Values from experiment

- BaTh(VO4)2 (monoclinic, along a, 1173 K): linear thermal expansion coefficient (experimental) 18 10⁻⁶/K
- Cd (P63/mmc, hcp, along c, 273 to 373 K): linear thermal expansion coefficient (experimental) 49 10⁻⁶/K
- LaB6 (300 K): linear thermal expansion coefficient (experimental) 6 10⁻⁶/K
- SiO2 (amorphous, silica glass fibre, 99.9% pure): linear thermal expansion coefficient (experimental) 0.54 10⁻⁶/K
- BeO: linear thermal expansion coefficient (experimental) 8.25 10⁻⁶/K
- Zr (293 to 673 K): linear thermal expansion coefficient (experimental) 6.9 10⁻⁶/K
- KNaCaTh(Si8O20) (tetragonal, along c, 1173 K): linear thermal expansion coefficient (experimental) 10.6 10⁻⁶/K
- AgGaS2 (along c, 298 to 973 K): linear thermal expansion coefficient (experimental) -16.7 10⁻⁶/K
- Cu (polycrystal, hard-drawn wire): linear thermal expansion coefficient (experimental) 17 10⁻⁶/K
- Sn (A5, mean, mostly over 0-100 C): linear thermal expansion coefficient (experimental) 24 10⁻⁶/K
- AgGaSe2 (I-42d, powder, chalcopyrite, along a, 301 K): linear thermal expansion coefficient (experimental) 16.4 10⁻⁶/K
- ZrO2 (monoclinic, along c, 293 to 1073 K): linear thermal expansion coefficient (experimental) 12.5 10⁻⁶/K
- C (graphite, pyrolytic graphite, along c, 298 K): linear thermal expansion coefficient (experimental) 28 10⁻⁶/K
- Ag2S (α, monoclinic): linear thermal expansion coefficient (experimental) 14 10⁻⁶/K
- KI (300 K): linear thermal expansion coefficient (experimental) 40 10⁻⁶/K
- Re (P63/mmc, hcp (A3), mean value, 293 to 373 K): linear thermal expansion coefficient (experimental) 6.6 10⁻⁶/K
- Tb (in the basal plane, 293 K): linear thermal expansion coefficient (experimental) 7.5 10⁻⁶/K
- Zr0.924Y0.076O1.962 (6-8 wt% Y2O3 stabilised, formula for 7 wt%, approximate): linear thermal expansion coefficient (experimental) 11 10⁻⁶/K
- Be12Nb (provisional smoothed values, 10% uncertainty, 293 K): linear thermal expansion coefficient (experimental) 10.5 10⁻⁶/K
- CaMg0.93Fe0.07SiO4 (olivine, mean over high-temperature range, along a): linear thermal expansion coefficient (experimental) 10.1 10⁻⁶/K
- Ir (273 to 373 K): linear thermal expansion coefficient (experimental) 6.5 10⁻⁶/K
- Mg2SiO4 (forsterite, along a, 300 K): linear thermal expansion coefficient (experimental) 6.6 10⁻⁶/K
- Pr5Si3 (773 to 1173 K): linear thermal expansion coefficient (experimental) 12.5 10⁻⁶/K
- Cu: linear thermal expansion coefficient (experimental) 15.9 10⁻⁶/K
- Pb (Fm-3m, fcc, mean coefficient, 293 to 373 K): linear thermal expansion coefficient (experimental) 29.1 10⁻⁶/K
- Sm2Zr2O7: linear thermal expansion coefficient (experimental) 9.29 10⁻⁶/K
- Mg (in the basal plane, 100 K): linear thermal expansion coefficient (experimental) 15 10⁻⁶/K
- Cu (273 to 1173 K): linear thermal expansion coefficient (experimental) 19.8 10⁻⁶/K
- BaO (Fm-3m, powder, rock salt, 200 to 400 K): linear thermal expansion coefficient (experimental) 12.8 10⁻⁶/K
- TiO2 (mean): linear thermal expansion coefficient (experimental) 8.5 10⁻⁶/K
- V (body-centered cubic, 298 to 1273 K): linear thermal expansion coefficient (experimental) 10.7 10⁻⁶/K
- Th0.961U0.039O2 (Fm-3m, fluorite, 293 to 1623 K): linear thermal expansion coefficient (experimental) 10.09 10⁻⁶/K